Experimental results

composition	Young's modulus (measured) [GPa]
Cu60Hf40 (amorphous, metallic glass)	120
Au0.250Pd0.750 (polycrystal, annealed and quenched, 298 K)	126
Re (hcp)	469
Si3N4 (amorphous, film, PECVD film, approximate value)	200
Yb0.35Co4Sb12 (Im-3, skutterudite, n-type)	136.9
Fe0.728Ga0.272 (along [110])	68
ZrC (293 K)	380
ZrC (before irradiation)	402
Er	73.35
Au (approximate value)	80
Al2O3 (α, whisker, along whisker axis)	434
Fe (listed jointly for iron and low-carbon steel)	207
CdTe (ceramic, hot pressed, 298 K)	35.9
Mg80Y5Ni15 (amorphous, metallic glass ribbon)	46
Si ((100) face)	164
Sn (indentation modulus)	46.8